Laboratory data

CaAl2Si7O18(H2O)7 (at 589 nm, stilbite, single value) by measurement -> refractive index 1.5
Au (film, at 200 nm) by measurement -> refractive index 1.427
RbClO3 (R3m, at 589 nm, along c) by measurement -> refractive index 1.484
Mg3B2O6 (at 589 nm, kotoite, middle principal value) by measurement -> refractive index 1.653